Laboratory data

SiO2 (quartz, rotated AT-cut plate axes, not standard crystal axes) | measured | piezoelectric coefficient e26 -0.096 C/m²